Reported measurements

formula & method & bond length [Å] \\
\hline
CaCl2 (for Ca-Cl) & experiment & 2.73 \\
LiNi0.85Co0.15O2 (R-3m, 3b site, shared with some Ni, for Li-O) & experiment & 2.1163 \\